formula, source, activation energy of diffusion [eV]
"Si0.95Ge0.05 (for Ge, 1153 to 1523 K)", experimental, 4.77
"Pr (hcp, for Co)", experimental, 0.79
"Si (vacancy diffusion, for B)", experimental, 3.69
"Re (P63/mmc, hcp, for Re)", experimental, 5.3
"Si (for Tm, 1373 to 1553 K)", experimental, 3
"Ar (film, solid, for Ar)", experimental, 0.171
"Si (interstitial, for Zn, 1373 to 1573 K)", experimental, 0.4
"Si (negative-vacancy component, scales with n/ni, for Bi)", experimental, 4.12
"Co (for Co, 1273 to 1523 K)", experimental, 2.6842
"Li2SO4 (fcc, for Ag)", experimental, 0.3
"Nb (α, for D, 223 to 573 K)", experimental, 0.129
"Ge (low dopant concentration, for As)", experimental, 2.51
"Cu (for Si, 973 to 1323 K)", experimental, 1.78
"Si (low dopant concentration, for In)", experimental, 3.91
Ag (for Au), experimental, 1.976
Pt (for Pt), experimental, 2.75
"NiO (bulk (lattice) diffusion, for Cr)", experimental, 2.93
"KCl (Fm-3m, NaCl type, for K)", experimental, 2.1
"Si (intrinsic, for P)", experimental, 3.7
"KCl (for H2O, 453 to 973 K)", experimental, 0.8
"Fe (self-diffusion, for Fe)", experimental, 2.45
Si (for P), experimental, 3.6
Ge (for P), experimental, 2.69
Cu (for Fe), experimental, 2.2